formula & method & Debye temperature [K] \\
\hline
LiF (Fm-3m, rock-salt, from low-temperature specific heat, calorimetric) & experiment & 732 \\
Al (limit T to 0 K, elastic) & experiment & 431 \\
H2 (solid, para-hydrogen, effective value at T near half the Debye temperature, calorimetric) & experiment & 115 \\
Os (P63/mmc, A3) & experiment & 500 \\
NaCl (Fm-3m, rock salt, calorimetric, 25 to 664 K) & experiment & 281 \\
HfZn2 (cubic Laves phase (MgCu2 type), at 0 K, zero field, calorimetric) & experiment & 289 \\
Ar (solid, elastic) & experiment & 90.5 \\
MgB2 (calorimetric) & experiment & 900 \\